## Nb6Sn5 (Ti6Sn5 type, oI44)
Experimental results
superconducting temperature: 2.8 K

## MgB2 (P6/mmm, AlB2 type, 11B isotope)
Experimental results
superconducting temperature: 39 K

## YBa2(Cu0.95Fe0.05)3O7
Experimental results
superconducting temperature: 75 K

## MoC (hexagonal)
Experimental results
superconducting temperature: 7.1 K

## Tl2Ba2Ca2Cu3O10 (Tl 2-2-2-3)
Experimental results
superconducting temperature: 110 K

## Ti0.5V0.5
Experimental results
superconducting temperature: 7.8 K

## YBa2Cu3O6.99 (polycrystal)
Experimental results
superconducting temperature: 90 K

## Ti0.84Mo0.16 (zero field)
Experimental results
superconducting temperature: 4.2 K

## Rh12As7
Experimental results
superconducting temperature: 0.6 K

## Nb3Al (Pm-3n, A15, onset, bulk, Ar jet-quenched then long anneal)
Experimental results
superconducting temperature: 19 K

## TiO
Experimental results
superconducting temperature: 2.3 K

## YBa2Cu3O7 (orthorhombic 123, oxygen content 7-delta)
Experimental results
superconducting temperature: 93 K